Reported measurements

| formula | density [g/cm³], experimental |
|---|---|
| K2SiF6 (Fm-3m, hieratite, calculated from unit cell) | 2.668 |
| SrS2O3(H2O)5 (monoclinic, 290 K) | 2.17 |
| Cu0.67Zn0.24Al0.09 (Cu-25.9Zn-4.0Al by weight) | 7.94 |
| CaF2 (at 273 or 293 K) | 3.18 |
| PBr5 | 3.5 |
| CdCl2 (trigonal) | 4.05 |
| W (theoretical full density) | 19.3 |
| La6CoGe2S14 (hexagonal, calculated from X-ray cell) | 4.608 |
| Ba(IO3)2 (293 K) | 5.23 |
| AlTh2 (I4/mcm, CuAl2 type (C16)) | 9.61 |
| MgAlBO4 (sinhalite, specific gravity of mineral) | 3.42 |
| HoRh1.2Sn3.9 (phase II or III, not distinguished, 298 K) | 8.9 |
| MnGa2S4 (Pna21, β, quenched from 950-1000 C) | 3.54 |
| I (298 K) | 4.95 |
| YbF3 (293 K) | 8.2 |
| CdDy2S4 (Fd-3m, spinel) | 5.28 |
| MnSiO3 (rhodonite, natural mineral, specific gravity) | 3.62 |
| Ca4Al2Fe2O10 (brownmillerite) | 3.74 |
| W (fibre or wire, given as specific gravity) | 19.4 |
| CaB6O10 (P21/c, X-ray density) | 2.546 |
| BaMn2FeO(Si2O7)(OH) (C2/c, ericssonite, measured specific gravity) | 4.21 |
| H2O (ice, printed as specific gravity) | 0.91 |
| Na2Cr2O7(H2O)2 (298 K) | 2.348 |
| Pb7Sb8S19 (heteromorphite, monoclinic, calculated from X-ray cell) | 5.86 |
| Ca5Ga2As6 (orthorhombic) | 4.218 |
| PbI2 | 6.3 |
| MgCO3(H2O)3 (nesquehonite) | 1.85 |
| Ge0.5Na0.5Sb0.5Te1.5 (cubic, calculated from lattice parameters; quenched, metastable) | 5.64 |
| PCl5 (293 K) | 2.11 |
| W (bcc, pyrolytic deposit) | 19.3 |
| Zn3(PO4)2(H2O)4 (β) | 3.03 |
| EuO | 8.21 |